Laboratory data

Q: What activation energy of ionic conduction has been measured for CuCl (for Cu, 663 K)?
A: 12 kcal/mol.

Q: What activation energy of ionic conduction has been measured for Zr0.88Sc0.24O2.12 (ceramic, for O, 1073 to 1573 K)?
A: 18 kcal/mol.

Q: What activation energy of ionic conduction has been measured for NH4H2PO4 (for H, along c, 313 to 423 K)?
A: 11 kcal/mol.